Values from experiment

Measurements on OsO4 (yellow, 298 K) yield a formation enthalpy of -93 kcal/mol.

By experiment, one obtains for BaF2 a formation enthalpy of -286 kcal/mol.

Measurements on LaBr3 yield a formation enthalpy of -219 kcal/mol.

Measurements on Mg3Si2O5(OH)4 (serpentine, 298 K) yield a formation enthalpy of -1040 kcal/mol.